{"formula": "CdS (hexagonal)", "source": "measured", "piezoelectric coefficient d31 [pC/N]": -5}
{"formula": "Li2SO4(H2O) (monoclinic, unique axis taken as z, 293 K)", "source": "measured", "piezoelectric coefficient d31 [pC/N]": -1.33}
{"formula": "BaTiO3 (ceramic, typical value, poled ceramic)", "source": "measured", "piezoelectric coefficient d31 [pC/N]": -78}